Values from experiment

According to lab measurements, Ag (99.99% pure, 293 K) has a resistivity of 1.6 μΩ cm.

According to lab measurements, Zn (hexagonal, in the basal plane, 298 K) has a resistivity of 5.9 μΩ cm.

In the laboratory, Pt0.916W0.084 (nominal 8 wt% W alloy) shows a resistivity of 65 μΩ cm.

According to lab measurements, Fe40Ni38Mo4B17Si (amorphous, melt-spun ribbon) has a resistivity of 158 μΩ cm.

According to lab measurements, IrO2 (P42/mnm, rutile, bulk) has a resistivity of 35 μΩ cm.

According to lab measurements, Ag0.990Pd0.010 (99 wt% Ag, 300 K) has a resistivity of 2.049 μΩ cm.

In the laboratory, Ho (hcp, 298 K) shows a resistivity of 88 μΩ cm.

In the laboratory, Cu3Pt (Pm-3m, ordered L1_2, phonon part only, residual resistivity subtracted, 298 K) shows a resistivity of 2.7 μΩ cm.

In the laboratory, Pu0.965Ga0.035 (δ, 773 K) shows a resistivity of 108 μΩ cm.

According to lab measurements, Cr4B (293 K) has a resistivity of 176 μΩ cm.

In the laboratory, Fe0.9905Ni0.0095 (273 K) shows a resistivity of 10.9 μΩ cm.

According to lab measurements, Cu (film, metallized layer, less dense than bulk) has a resistivity of 3.2 μΩ cm.

In the laboratory, Ga (orthorhombic, along b, 77.55 K) shows a resistivity of 1.43 μΩ cm.

According to lab measurements, Ce (303 K) has a resistivity of 74.8 μΩ cm.

According to lab measurements, Cd (near 273 K (temperature printed as 237 K), in the basal plane) has a resistivity of 6.36 μΩ cm.

In the laboratory, Fe (thermocouple-grade iron) shows a resistivity of 10 μΩ cm.

In the laboratory, Sm (polycrystal, 78.2 K) shows a resistivity of 66 μΩ cm.

In the laboratory, Al64Cu20Co15Si1 (decagonal quasicrystal, in the basal plane, 298 K) shows a resistivity of 429.2 μΩ cm.

According to lab measurements, CrB (298 K) has a resistivity of 68.729 μΩ cm.

According to lab measurements, Sn (metallic Sn, typical value) has a resistivity of 12 μΩ cm.

According to lab measurements, Cu (cable conductor metal, standard value, 293 K) has a resistivity of 1.7241 μΩ cm.

In the laboratory, Nb0.67Zr0.33 (polycrystal, alloy wire, 200 K) shows a resistivity of 40 μΩ cm.

In the laboratory, Ag (ideal resistivity, 250 K) shows a resistivity of 1.39 μΩ cm.

In the laboratory, Fe73.6Al9.9Si16.5 (film) shows a resistivity of 84 μΩ cm.

According to lab measurements, UN (Fm-3m, NaCl type, mean value over the temperature range, 298 to 1000 K) has a resistivity of 200 μΩ cm.

In the laboratory, IrO2 (P42/mnm, rutile, along [011], 298 K) shows a resistivity of 34.9 μΩ cm.

According to lab measurements, Li (ideal part, residual resistivity excluded, 273 K) has a resistivity of 8.5 μΩ cm.

According to lab measurements, Cu (bulk crystalline copper) has a resistivity of 1.67 μΩ cm.

In the laboratory, Ag0.949Pd0.051 (polycrystal, 273 K) shows a resistivity of 3.58 μΩ cm.

According to lab measurements, Ta (1903 K) has a resistivity of 71 μΩ cm.

According to lab measurements, W (300 K) has a resistivity of 5.65 μΩ cm.

In the laboratory, Al0.9Zn0.1 (polycrystal, quenched solid solution, 77 K) shows a resistivity of 2.691 μΩ cm.